Values from experiment

formula & method & melting point [°C] \\
\hline
Ne (fcc) & experiment & -248.67 \\
(SbCl5)2TeCl4 & experiment & 144 \\
ZnGeP2 & experiment & 1020 \\
SnCl2(H2O)2 & experiment & 38 \\
In2Te3 & experiment & 669 \\
LiAlSi2O6 (spodumene, congruent) & experiment & 1423 \\
Al (99.5% pure) & experiment & 658 \\
La2O3 (in air) & experiment & 2307 \\
H2O2(H2O)2 (solid) & experiment & -51 \\
Gd2S3 (I-43d, γ, Th3P4-defect structure) & experiment & 1885 \\
Cu2CdGeSe4 (incongruent) & experiment & 830 \\
UBr3I & experiment & 478 \\